Si0.6Ge0.4 (film, Si/Ge interdiffusion, strained SiGe/Si superlattice, for Ge) was studied experimentally, and its activation energy of diffusion equals 4.8 eV.

ZnO (for Zn) was studied experimentally, and its activation energy of diffusion equals 3.3 eV.

Li2SO4 (fcc, for Ca) was studied experimentally, and its activation energy of diffusion equals 0.46 eV.

As measured, GaAs (film, donor Si, delta-doped layer on (001), SiN-capped anneal, for Si, along [001], 1023 to 1223 K) is found to have an activation energy of diffusion of 2.5 eV.

As measured, Si (interstitial oxygen, intrinsic diffusion, combined fit to several measurements, for O, 623 to 1523 K) is found to have an activation energy of diffusion of 2.5 eV.

Zr (β (bcc), self-diffusion, for Zr) was studied experimentally, and its activation energy of diffusion equals 1.2 eV.

ZrC (from carbide layer growth, for C, 2273 to 3073 K) was studied experimentally, and its activation energy of diffusion equals 3.4 eV.

Mg2SiO4 (MgO buffered, for Si, 1593 to 1953 K) was studied experimentally, and its activation energy of diffusion equals 3.9 eV.

Ge (for Zn, 873 to 1173 K) was studied experimentally, and its activation energy of diffusion equals 2.5 eV.

Nb (1H isotope, above 230 K, for H) was studied experimentally, and its activation energy of diffusion equals 0.11 eV.

Si (for Si, 1473 to 1673 K) was studied experimentally, and its activation energy of diffusion equals 4.8 eV.

As measured, Mo (for C, 1773 to 2273 K) is found to have an activation energy of diffusion of 1.8 eV.

CeO2 (Fm-3m, ceramic, fluorite, bulk Ce-Gd cation interdiffusion, Gd2O3 film/CeO2 couple, for Gd, 1259 to 1448 K) was studied experimentally, and its activation energy of diffusion equals 2.3 eV.

As measured, GaAs (for S, 1273 to 1573 K) is found to have an activation energy of diffusion of 2.6 eV.

Co (for Co) was studied experimentally, and its activation energy of diffusion equals 2.9 eV.

Si (intrinsic doping, inert N2 ambient, for P, 1223 to 1523 K) was studied experimentally, and its activation energy of diffusion equals 3.7 eV.

As measured, Ge (interstitial mechanism, for H) is found to have an activation energy of diffusion of 0.38 eV.

Ge (self-diffusion, for Ge, 702 to 1177 K) was studied experimentally, and its activation energy of diffusion equals 3.1 eV.

As measured, Ni (fcc, for H, 670 to 1270 K) is found to have an activation energy of diffusion of 0.41 eV.

SiO2 (amorphous, for B) was studied experimentally, and its activation energy of diffusion equals 3.8 eV.

As measured, UO2 (Fm-3m, fluorite, cation tracer diffusion, for U) is found to have an activation energy of diffusion of 5.6 eV.

As measured, Ta (bcc, above -20 C, small D concentration, for D) is found to have an activation energy of diffusion of 0.16 eV.

InSb (for Au, 413 to 783 K) was studied experimentally, and its activation energy of diffusion equals 0.32 eV.

As measured, NaCl (extrinsic, low-temperature range, for Na) is found to have an activation energy of diffusion of 0.77 eV.